| compound | refractive index, experimental |
|---|---|
| Ba(UO2)2(PO4)2(H2O)12 (at 589 nm, uranocircite I, least principal value) | 1.6 |
| SiC (at 589 nm, moissanite (hexagonal), in the basal plane) | 2.7 |
| NiCl2(H2O)6 (at 589 nm, greatest principal value, 298 K) | 1.6 |
| CaMg(CO3)2 (R-3, at 589 nm, dolomite, in the basal plane) | 1.7 |